Researchers measured TeO2 (Pbca, tellurite (β), shortest of four Te-O distances, for Te-O) and found that its bond length is 1.88 Å. Researchers measured EuFe2Si2 (I4/mmm, ThCr2Si2 type, for Si-Si) and found that its bond length is 2.53 Å. When Ag (for Ag-Ag) is measured, the bond length is 2.884 Å. Researchers measured Rh(NH3)5Cl3 (mean metal-ammonia distance, for Rh-N) and found that its bond length is 2.055 Å. When TiO2 (P42/mnm, rutile, equal spacing along edge-sharing strings, for Ti-Ti) is measured, the bond length is 2.95 Å. Researchers measured Na2CrO4(H2O)4 (mean Cr-O distance, for Cr-O) and found that its bond length is 1.639 Å. When LiBr (for Li-Br) is measured, the bond length is 2.746 Å. Researchers measured C (graphite, for C-C, in the basal plane) and found that its bond length is 1.418 Å.